Band gap
- RuTe2: 0.25 eV
- Cs2Te: 3.3 eV